Measured properties

composition	formation enthalpy (measured) [kcal/mol]
ZrC (298.15 K)	-47
CaI2 (CdI2 type, 298 K)	-128